According to lab measurements, Y3Ga0.9In0.15Fe3.95O12 (garnet, 293 K) has a saturation magnetisation of 0.046 T.
In the laboratory, Fe72Cr8P13C7 (amorphous, approximate value) shows a saturation magnetisation of 0.9 T.
In the laboratory, Co83Ta11Hf6 (amorphous, film) shows a saturation magnetisation of 0.8 T.
According to lab measurements, (MnO)36(ZnO)9(Fe2O3)55 (ceramic, hot isostatically pressed, Bs) has a saturation magnetisation of 0.59 T.